Values from experiment

In the laboratory, Tl (5s, for Tl) shows a core-level binding energy of 137 eV. According to lab measurements, TlBa2CaCu2O7 (Tl-1212, 4f7/2, scraped in vacuum, for Tl) has a core-level binding energy of 117.7 eV. According to lab measurements, NaI (3d5/2, for I) has a core-level binding energy of 620 eV. According to lab measurements, VN (1s, for N) has a core-level binding energy of 397.2 eV.